| formula | Young's modulus [GPa], lab-measured |
|---|---|
| SiO2 (amorphous, fused silica, flame fused quartz, Type II) | 72.5 |
| Co | 208.88 |
| Ca5(PO4)3OH (ceramic, hydroxyapatite, dense, sintered at atmospheric pressure) | 109 |
| CaMgSi2O6 (diopside, isotropic mean value for mineral) | 160.3 |
| C (diamond) | 1150 |
| Ru (polycrystal, 298 K) | 431.49 |
| Cu (bulk material) | 117 |
| Ag | 80.4 |
| Al6Si2O13 (ceramic, mullite, 96.5% dense, 298 K) | 201 |
| SiC (ceramic, pressureless sintered, density 3.13 g/cm3) | 410 |
| Li0.12Na0.88TaO3 (Pnma, ceramic, orthorhombic perovskite, conventionally sintered ceramic) | 96.6 |
| SiO2 (amorphous, fiber, 298 K) | 72 |
| TiC (film, typical coating value) | 450 |
| Fe (Im-3m, bcc, in tension) | 207 |
| SiC (β) | 460 |
| MgAl2O4 (ceramic, spinel, sample density 3.510 g/cm3, 298 K) | 263.6 |
| LaB6 | 439 |
| Mo (bcc) | 329 |
| Fe (polycrystal, α) | 206.92 |
| H2O (ice, isothermal) | 9 |
| Ti (P63/mmc, hcp) | 110 |
| Si (Fd-3m, diamond, along [011]) | 169 |
| Al2O3 (ceramic, 99.9% pure) | 375 |
| TiO2 (polycrystal, 298 K) | 288 |